| Material | E_g (eV) |
|---|---|
| LaCu₅ | 0 |
| CZTSe | 1.0 |